Values from experiment

| composition | density [g/cm³], experimental |
|---|---|
| Pd2Si (hexagonal, large cell with 96 formula units) | 9.5 |
| Tb2O3 | 7.8 |